Values from experiment

Sr0.6Ba0.4Nb2O6 (tungsten bronze, r33, along c) by measurement -> Pockels coefficient 240 pm/V
LiTaO3 (at 633 nm, r13, high frequency, clamped) by measurement -> Pockels coefficient 7.5 pm/V